Task: give the experimental result for GdCo4B4 (for Gd).
Answer: effective paramagnetic moment 8.06 μB

Q: What effective paramagnetic moment has been measured for Co(NH3)6Cl3 (singlet ground state, no unpaired spins, for Co, 300 K)?
A: 0.46 μB.

Task: give the experimental result for Nd2O3 (for Nd).
Answer: effective paramagnetic moment 3.66 μB

Task: give the experimental result for Zn0.999918Mn0.000082 (polycrystal, 82 ppm Mn, cold-rolled, common value above 27 ppm, for Mn).
Answer: effective paramagnetic moment 4.28 μB

Q: What effective paramagnetic moment has been measured for Cs2NaYbCl6 (empirical Curie-Weiss fit down to 45 K, for Yb)?
A: 4.47 μB.

Task: give the experimental result for TbCo2Ge2 (I4/mmm, powder, ThCr2Si2 type, for Tb).
Answer: effective paramagnetic moment 10.3 μB

Task: give the experimental result for Mn5Si3 (P63/mcm, hexagonal, for Mn).
Answer: effective paramagnetic moment 4.05 μB

Q: What effective paramagnetic moment has been measured for Mn3Sn (P63/mmc, D0_19 (Ni3Sn type), Mn-rich, homogeneity range Mn3.2Sn to Mn3.8Sn, for Mn)?
A: 4.1 μB.

Q: What effective paramagnetic moment has been measured for TbNi2B2C (for Tb, along c)?
A: 9.9 μB.

Task: give the experimental result for HoCu2Ge2 (for Ho).
Answer: effective paramagnetic moment 10.6 μB

Q: What effective paramagnetic moment has been measured for Ho2O2SO4 (powder, Curie-Weiss fit below 40 K, for Ho)?
A: 10.2 μB.

Q: What effective paramagnetic moment has been measured for Ag3F8 (per formula unit, which holds one Ag(II), for Ag)?
A: 1.92 μB.

Task: give the experimental result for Fe2P (for Fe).
Answer: effective paramagnetic moment 3.2 μB

Task: give the experimental result for ReO2 (no Weiss temperature given, for Re, 293 K).
Answer: effective paramagnetic moment 0.49 μB

Q: What effective paramagnetic moment has been measured for La0.5Ca0.5MnO3 (Curie-Weiss fit at 1610 Oe, for Mn)?
A: 5.26 μB.

Q: What effective paramagnetic moment has been measured for Ni0.0119Mg0.9881O (powder, rock-salt, high-surface-area powder outgassed at 800 C, temperature-independent term subtracted, for Ni, 77 to 373 K)?
A: 3.42 μB.

Q: What effective paramagnetic moment has been measured for Mn5N2 (for Mn)?
A: 3.94 μB.

Task: give the experimental result for HoBa2Cu3O7 (orthorhombic 1-2-3, for Ho).
Answer: effective paramagnetic moment 9.7 μB

Q: What effective paramagnetic moment has been measured for HoPd2Sn (Fm-3m, L2_1 (Heusler), for Ho)?
A: 10.67 μB.

Q: What effective paramagnetic moment has been measured for CoSO4(H2O)7 (for Co)?
A: 5.05 μB.

Q: What effective paramagnetic moment has been measured for (Au0.98Pd0.02)2Mn (polycrystal, for Mn)?
A: 4.3 μB.

Task: give the experimental result for ScMn6Sn6 (for Mn).
Answer: effective paramagnetic moment 3.48 μB

Task: give the experimental result for TbH3 (for Tb).
Answer: effective paramagnetic moment 9.7 μB

Q: What effective paramagnetic moment has been measured for PaO2 (apparent moment at room temperature, for Pa, 298 K)?
A: 1 μB.

Q: What effective paramagnetic moment has been measured for NaFe4Sb12 (filled skutterudite, for Fe)?
A: 1.6 μB.

Task: give the experimental result for EuBr2 (n_eff from susceptibility at 300 K, for Eu, 300 K).
Answer: effective paramagnetic moment 7.93 μB

Task: give the experimental result for Cs3V2Cl9 (for V, 300 K).
Answer: effective paramagnetic moment 2.74 μB

Task: give the experimental result for MnI2 (fit 35-200 K, for Mn).
Answer: effective paramagnetic moment 5.8 μB

Q: What effective paramagnetic moment has been measured for MnMoO4 (for Mn, 293 K)?
A: 5.42 μB.

Task: give the experimental result for NdB6 (for Nd).
Answer: effective paramagnetic moment 3.54 μB

Q: What effective paramagnetic moment has been measured for NiTiO3 (R-3, ilmenite, for Ni)?
A: 3.24 μB.

Q: What effective paramagnetic moment has been measured for VF4 (from Curie-Weiss law, for V)?
A: 2.17 μB.